Measured properties

## K (293.15 K)
Experimental results
density: 0.871 g/cm³

## PdS (P42/m, vysotskite, from unit cell)
Experimental results
density: 6.731 g/cm³

## NaCaMnZrSi2O8F (lavenite, specific gravity of mineral)
Experimental results
density: 3.53 g/cm³

## V (cubic, 298 K)
Experimental results
density: 6.02 g/cm³

## V0.769Ti0.158Cr0.073 (V-15Ti-7.5Cr by weight)
Experimental results
density: 5.88 g/cm³

## Pt (specific gravity relative to water)
Experimental results
density: 21.37 g/cm³

## CsBr (cubic, 295 K)
Experimental results
density: 4.4353 g/cm³

## TiB2
Experimental results
density: 4.51 g/cm³

## Fe0.827Ni0.173
Experimental results
density: 7.962 g/cm³

## Mg (technically pure)
Experimental results
density: 1.74 g/cm³

## Sm
Experimental results
density: 7.46 g/cm³

## Sr (hcp, 521 K)
Experimental results
density: 2.55 g/cm³

## ErIr3B2 (C2/m, calculated from unit cell)
Experimental results
density: 16.16 g/cm³

## NaMg3Al6(BO3)3Si6O18(OH)4 (dravite (tourmaline))
Experimental results
density: 3.013 g/cm³

## Fe0.923Si0.077 (nominal 4% Si by weight, vacuum-melted)
Experimental results
density: 7.6 g/cm³

## AlN (P63mc, wurtzite, theoretical full density)
Experimental results
density: 3.26 g/cm³